Reported measurements

Experiment gives GaP0.977N0.023 (film, GaN-like mode, tensile strained on GaP, 298 K) a zone-centre LO phonon of 498 cm⁻¹.
Experiments find that UO2 (fluorite) has a zone-centre LO phonon of 555 cm⁻¹.
Experiment gives EuSe (Fm-3m, cubic, 300 K) a zone-centre LO phonon of 182 cm⁻¹.
Experiment gives InP (300 K) a zone-centre LO phonon of 347 cm⁻¹.
Experiment gives KCl a zone-centre LO phonon of 205 cm⁻¹.
Experiments find that SrF2 has a zone-centre LO phonon of 395 cm⁻¹.
Experiments find that ZnS0.6Se0.4 (Se-like (ZnSe-like) mode of two-mode mixed crystal) has a zone-centre LO phonon of 234 cm⁻¹.
Experiment gives GaAs (F-43m, zincblende) a zone-centre LO phonon of 292 cm⁻¹.
Experiments find that CuCl (F-43m, zincblende) has a zone-centre LO phonon of 210 cm⁻¹.
Experiment gives KCl (Fm-3m, rock salt) a zone-centre LO phonon of 210 cm⁻¹.
Experiments find that ZnO (film, A1, Sb-doped (0.7 and 2.3 at.% Sb), 298 K) has a zone-centre LO phonon of 575 cm⁻¹.
Experiments find that CuI (ZnS structure) has a zone-centre LO phonon of 141 cm⁻¹.
Experiments find that LiF has a zone-centre LO phonon of 659 cm⁻¹.
Experiment gives InSb (F-43m, zincblende, 4 K) a zone-centre LO phonon of 197 cm⁻¹.
Experiments find that In0.53Ga0.47As (zincblende, GaAs-type mode, grown on (111) InP, 298 K) has a zone-centre LO phonon of 270 cm⁻¹.
Experiments find that KF (Fm-3m, rock salt) has a zone-centre LO phonon of 334 cm⁻¹.
Experiment gives CdS0.77Se0.23 (upper of two modes, polarization not determined) a zone-centre LO phonon of 298 cm⁻¹.
Experiment gives AlN (P63mc, wurtzite, E1) a zone-centre LO phonon of 917 cm⁻¹.
Experiments find that InN (P63mc, wurtzite, E1, 647 nm excitation, 300 K) has a zone-centre LO phonon of 598 cm⁻¹.
Experiment gives Al0.2Ga0.8N (film, A1, strained on GaN, along c) a zone-centre LO phonon of 776 cm⁻¹.
Experiment gives BaF2 (Fm-3m, fluorite) a zone-centre LO phonon of 319 cm⁻¹.
Experiment gives GaAs (ZnS structure, 4 K) a zone-centre LO phonon of 297 cm⁻¹.
Experiment gives SiC (P63mc, 2H, A1, 298 K) a zone-centre LO phonon of 968 cm⁻¹.
Experiment gives TlBr (at 5 K or lower, 5 K) a zone-centre LO phonon of 117 cm⁻¹.
Experiment gives InAs (F-43m, zincblende, 298 K) a zone-centre LO phonon of 243 cm⁻¹.
Experiment gives AlN (P63mc, wurtzite, E1, zero-pressure value of linear fit) a zone-centre LO phonon of 910 cm⁻¹.
Experiments find that InP (bulk reference value) has a zone-centre LO phonon of 345 cm⁻¹.
Experiment gives BN (F-43m, sphalerite, 298 K) a zone-centre LO phonon of 1310 cm⁻¹.